Sn2P2S6 (second-order transition) | measured | ferroelectric Curie temperature 337 K
GeTe (R3m, rhombohedral, approximate) | measured | ferroelectric Curie temperature 720 K
KH2PO4 (I-42d, tetragonal) | measured | ferroelectric Curie temperature 123 K
PbTiO3 | measured | ferroelectric Curie temperature 763.15 K